compound	unit cell (experimental)
GeSn0.5Pb1.5S4 (cubic)	a = 14.06 Å
Tb3Fe27Cr2 (Nd3(Fe,Ti)29 type)	a = 10.56 Å, b = 8.49 Å, c = 9.67 Å
UBe13 (cubic)	a = 10.257 Å
Ga3Ho (Pm-3m, ε, Cu3Au type)	a = 4.227 Å
PtNi (P4/mmm, L1_0, 298 K)	a = 3.823 Å, c = 3.589 Å
MgFe2O4 (Fd-3m, ceramic, spinel, quenched from 1570 K)	a = 8.4 Å
Mn2GeO4 (high-pressure form, orthorhombic)	a = 5.257 Å, b = 9.27 Å, c = 2.951 Å
Ca2SiO3Cl2 (β)	a = 12.56 Å, b = 15.66 Å, c = 7.72 Å
Mg3Pr (Fm-3m, Fe3Al type (D0_3))	a = 7.415 Å
FePt3 (cP4)	a = 3.9 Å
Be13Ce	a = 10.4 Å
TaCl4 (powder, orthorhombic)	b = 8.92 Å, c = 6.8 Å